Measured properties

Ba0.5Sr0.5TiO3 (film, approximate, microwave frequencies, low-distortion epitaxial film on (001) MgO) | measured | static permittivity 500
Pb0.6Ca0.4Fe0.5Nb0.5O3 (ceramic, at 2.3 GHz) | measured | static permittivity 154
BaTa2O6 (film, sputtered) | measured | static permittivity 22
C (Fd-3m, diamond, at 0-3 kHz, 300 K) | measured | static permittivity 5.58
La6Mg4Ta2W2O24 (ceramic, microwave frequency, 95% dense) | measured | static permittivity 25.2
NH4H2PO4 (tetragonal, free (constant stress), along c) | measured | static permittivity 14
Ba(Yb0.5Nb0.5)O3 (ceramic, at 8.7 GHz) | measured | static permittivity 28.3
SiO2 (amorphous, fused quartz, at 245 GHz, 298 K) | measured | static permittivity 3.81
(Pb0.5Ca0.5)0.95Nd0.05(Fe0.5Nb0.5)O3 (ceramic, microwave frequency) | measured | static permittivity 100
Sr(NO3)2 (at 200 kHz, 292 K) | measured | static permittivity 5.33
MgO (Fm-3m, periclase, at 100 Hz to 100 MHz, 298 K) | measured | static permittivity 9.65
BeO (ceramic, at 1 kHz, sintered commercial ceramic, density 2.90 g/cm3, 298 K) | measured | static permittivity 6.8
CdSe (unclamped, low frequency, in the basal plane) | measured | static permittivity 9.7
Mg4Ta2O9 (ceramic, sintered at 1200 C) | measured | static permittivity 14
BN (cubic) | measured | static permittivity 7
Ca3NiNb2O9 (ceramic, at microwave frequency) | measured | static permittivity 26
TiTe3O8 (ceramic, at 5 GHz) | measured | static permittivity 50
As2S3 (along c, 298 K) | measured | static permittivity 10.9
Ba3La2Ti2Nb1.5Ta0.5O15 (ceramic, at microwave frequency) | measured | static permittivity 47.9
CaF2 (Fm-3m, fluorite, at radio frequencies) | measured | static permittivity 6.26
SrTiO3 (tetragonal, along polar axis, 10 K) | measured | static permittivity 22500
MnCO3 (rhodochrosite, natural mineral) | measured | static permittivity 6.77
SrTiO3 (ceramic, at microwave frequencies) | measured | static permittivity 270
KB5O8(H2O)4 (orthorhombic, eps33, clamped, along c) | measured | static permittivity 4.5